LaPt5 is metallic, so its band gap is 0 eV.

Lanthanum(III) telluride (La2Te3) possesses a band gap of approximately 1.4 eV.